Table 7. Energy gap of some solids
Material	E_g (eV)
AlOs	0
OsSi2	1.4